Measured properties

[lab-measured] ZnO (film, best degenerate n-type polycrystalline TCO film, electron density above 1e21 cm-3): electron mobility = 20 cm²/(V s)
[lab-measured] C (diamond, 300 K): electron mobility = 1700 cm²/(V s)
[lab-measured] Eu0.1Co4Sb12 (4.9e+20 carriers per cm³, skutterudite, nominal composition, measured void occupancy 7.9%): electron mobility = 6.4 cm²/(V s)
[lab-measured] Cd0.952In0.048Cr2Se4 (Fd-3m, spinel, n-type, In added in charge, Hall, 300 K): electron mobility = 0.47 cm²/(V s)
[lab-measured] In2O3 (film, 3.5e+20 carriers per cm³, Mo-doped, 3-5 at.%, Hall): electron mobility = 130 cm²/(V s)
[lab-measured] Cu (approximate value, 298 K): electron mobility = 40 cm²/(V s)
[lab-measured] AlSb (highest value obtained, drift, 300 K): electron mobility = 200 cm²/(V s)
[lab-measured] Cu3AsS4 (8e+19 carriers per cm³, n-type, 298 K): electron mobility = 0.008 cm²/(V s)
[lab-measured] Ga2O3 (film, β, Si-doped n-type, approximate, LPCVD film on (010) Ga2O3, 298 K): electron mobility = 120 cm²/(V s)
[lab-measured] AgBr (large crystals, drift): electron mobility = 60 cm²/(V s)
[lab-measured] InSe (film, n-type, flash evaporated at 433 K, annealed, optimum value, approximate, Hall): electron mobility = 50 cm²/(V s)
[lab-measured] SiC (P63mc, 4H, light doping, 1e14 cm-3, along c, 298 K): electron mobility = 1000 cm²/(V s)